formula & method & thermal conductivity [W/(m K)] \\
\hline
Y3Ga5O12 (Ia-3d, garnet, undoped, 298 K) & experiment & 9 \\